Reported measurements

## TiO2 (P42/mnm, rutile, for O)
Lab-measured results
activation energy of diffusion: 3.1 eV

## Cu (for Si, 973 to 1323 K)
Lab-measured results
activation energy of diffusion: 1.78 eV

## Ta (effective, alloy with 0.38 at.% D and 0.41 at.% N, for D, 210 to 300 K)
Lab-measured results
activation energy of diffusion: 0.16 eV

## Zr0.85Ca0.15O2 (fluorite, tracer diffusion, for O)
Lab-measured results
activation energy of diffusion: 1.22 eV

## Ni(OH)2 (lattice diffusion, exchange with aqueous NiCl2, for Ni, 298 to 368 K)
Lab-measured results
activation energy of diffusion: 0.61144 eV

## Al (for H, 728 to 863 K)
Lab-measured results
activation energy of diffusion: 0.47 eV

## Ag (dilute impurity, for Hg)
Lab-measured results
activation energy of diffusion: 1.66 eV

## Si (vacancy diffusion, for Sb)
Lab-measured results
activation energy of diffusion: 3.95 eV

## Fe (Im-3m, δ, for N, 1664 to 1809 K)
Lab-measured results
activation energy of diffusion: 0.81958 eV

## Ni (for H, 358 to 438 K)
Lab-measured results
activation energy of diffusion: 0.3749 eV

## Si (least-squares fit of all diffusivity results, for Fe, 293 to 1523 K)
Lab-measured results
activation energy of diffusion: 0.68 eV

## PbS (for Se)
Lab-measured results
activation energy of diffusion: 0.93 eV

## Ge (self-diffusion, for Ge)
Lab-measured results
activation energy of diffusion: 3 eV

## Cu (for Rh, 1023 to 1348 K)
Lab-measured results
activation energy of diffusion: 2.5151 eV

## Si (for Al, 1323 to 1653 K)
Lab-measured results
activation energy of diffusion: 3.35 eV

## Co (for D, 873 to 1423 K)
Lab-measured results
activation energy of diffusion: 0.55 eV